Researchers measured Cu3AsS4 (Pmn21, enargite, 300 K) and found that its thermal conductivity is 3.2 W/(m K).
When UN (Fm-3m, NaCl type) is measured, the thermal conductivity is 15.5 W/(m K).
Researchers measured Ni (Fm-3m, fcc, 773 K) and found that its thermal conductivity is 61.9 W/(m K).
When InSb (lattice part, doped to Seebeck coefficient of 200 uV/K, 298 K) is measured, the thermal conductivity is 16 W/(m K).
Researchers measured Y (100 K) and found that its thermal conductivity is 16 W/(m K).
When Cu (highest-purity specimen, 100 K) is measured, the thermal conductivity is 483 W/(m K).
Researchers measured Fe (400 K) and found that its thermal conductivity is 69 W/(m K).
Researchers measured UO2 (ceramic, sintered, 373 K) and found that its thermal conductivity is 8.37 W/(m K).